Measured properties

Researchers measured K2MnF5(H2O) (equatorial F, shortest bond, for Mn-F) and found that its bond length is 1.8 Å.
When BaNi2(PO4)2 (shortest of several distances, for P-O) is measured, the bond length is 1.5 Å.
When (NSOCl)3 (α, for N-S) is measured, the bond length is 1.6 Å.
Researchers measured CdCl2 (for Cd-Cl) and found that its bond length is 2.6 Å.
Researchers measured Ba3CuSb2O9 (shorter of two Cu-O distances, dynamically averaged, for Cu-O) and found that its bond length is 2.1 Å.
Researchers measured Te4O9 (R-3, shortest Te(IV)-O, equatorial, for Te-O) and found that its bond length is 1.9 Å.
When ThO2 (for Th-O) is measured, the bond length is 2.4 Å.
When PbSe (Fm-3m, NaCl type, for Pb-Se) is measured, the bond length is 3.1 Å.